Values from experiment

UAgCu4 was studied experimentally, and its Néel temperature equals 18.15 K.
As measured, Gd2Sn2O7 (first-order transition, anomaly temperature) is found to have a Néel temperature of 1 K.
As measured, FeO (wüstite, nonstoichiometric FexO) is found to have a Néel temperature of 198 K.
As measured, U(Pt0.99Pd0.01)3 (long-range static order; weak fluctuating order persists to 6 K) is found to have a Néel temperature of 1.8 K.
As measured, EuSe (upper limit of NNSS antiferromagnetic phase, which exists from 2.8 K) is found to have a Néel temperature of 4.6 K.
As measured, ErMnO3 (P63cm, hexagonal) is found to have a Néel temperature of 79 K.
Nd0.5Sr0.5MnO3 (approximate; transition from ferromagnetic metal to charge-ordered state) was studied experimentally, and its Néel temperature equals 150 K.
As measured, La2CuO4 (K2NiF4-related, orthorhombic, approximate) is found to have a Néel temperature of 290 K.
As measured, U3Rh4Ge13 is found to have a Néel temperature of 22 K.
Tm was studied experimentally, and its Néel temperature equals 55 K.
BiFeO3 (R3c, rhombohedral perovskite) was studied experimentally, and its Néel temperature equals 650 K.
As measured, La2CuO4 (approximate, from resistivity anomaly, as-grown with excess oxygen, coexisting superconducting phase) is found to have a Néel temperature of 250 K.
As measured, CaCu3Ti4O12 (G-type) is found to have a Néel temperature of 25 K.
Sm (nine-layer ABCBCACAB stacking, ordering of cubic-site moments, 154Sm isotope) was studied experimentally, and its Néel temperature equals 14 K.
NdRh4B4 (upper of two magnetic transitions (other at 0.9 K)) was studied experimentally, and its Néel temperature equals 1.3 K.
As measured, NdRh4B4 (upper of two antiferromagnetic transitions) is found to have a Néel temperature of 1.31 K.
As measured, LiFeAs2O7 (C2, powder, approximate; incommensurate spiral order) is found to have a Néel temperature of 35 K.
Ho0.2Y0.8Rh2Si2 (upper transition TN1, c-axis moment component) was studied experimentally, and its Néel temperature equals 6.4 K.
As measured, Tb (helical below this temperature) is found to have a Néel temperature of 230 K.
As measured, MnCr2S4 (C2/m, monoclinic NiAs-defect high-pressure form, approximate) is found to have a Néel temperature of 70 K.
As measured, UOTe (P4/nmm, PbFCl type) is found to have a Néel temperature of 164 K.
As measured, PrCo2B2C is found to have a Néel temperature of 10 K.
As measured, Cr0.968V0.032 is found to have a Néel temperature of 52 K.
As measured, MnCl2(H2O)4 is found to have a Néel temperature of 1.623 K.
As measured, SmFe3(BO3)4 (R32, Fe sublattice ordering) is found to have a Néel temperature of 34 K.
As measured, HoFeO3 (rare-earth sublattice ordering only) is found to have a Néel temperature of 4.1 K.
NdPt4Ge12 (upper of two magnetic transitions) was studied experimentally, and its Néel temperature equals 0.67 K.
As measured, GeFe2O4 (spinel) is found to have a Néel temperature of 10 K.
As measured, Mn0.96Pt1.04 is found to have a Néel temperature of 953 K.
NdRu2Ge2 (I4/mmm, ThCr2Si2 type, onset of sine-modulated order; ferromagnetic below 10 K) was studied experimentally, and its Néel temperature equals 17 K.
As measured, NiS (P63/mmc, β, NiAs type, first-order-like transition) is found to have a Néel temperature of 263 K.
As measured, Fe2SiO4 (Fd-3m, γ, spinel) is found to have a Néel temperature of 12 K.